Laboratory data

## DyFe4Al8
Measured results
magnetic order: antiferromagnetic